{"formula": "Na3PO4 (298.15 K)", "source": "experimental", "heat capacity [cal/(mol K)]": 36.68}
{"formula": "NH4F (solid, 284 K)", "source": "experimental", "heat capacity [cal/(mol K)]": 15.06}
{"formula": "TiB2 (298 K)", "source": "experimental", "heat capacity [cal/(mol K)]": 10.58}
{"formula": "B2O3 (crystalline, 298 K)", "source": "experimental", "heat capacity [cal/(mol K)]": 14.88}
{"formula": "LiI(H2O) (277 to 359 K)", "source": "experimental", "heat capacity [cal/(mol K)]": 23.6}
{"formula": "P (red, triclinic, 298 K)", "source": "experimental", "heat capacity [cal/(mol K)]": 5.07}
{"formula": "Pb (Cp, 293 K)", "source": "experimental", "heat capacity [cal/(mol K)]": 6.35}
{"formula": "KCN (298 K)", "source": "experimental", "heat capacity [cal/(mol K)]": 15.87}
{"formula": "K2CuCl4(H2O)2 (mean over range, 292 to 323 K)", "source": "experimental", "heat capacity [cal/(mol K)]": 63}
{"formula": "AlCl3(H2O)6 (288 to 327 K)", "source": "experimental", "heat capacity [cal/(mol K)]": 76}
{"formula": "Mn3N2 (η, 298 K)", "source": "experimental", "heat capacity [cal/(mol K)]": 28.87}
{"formula": "Th3N4 (from fitted specific heat equation, 298 K)", "source": "experimental", "heat capacity [cal/(mol K)]": 37.3}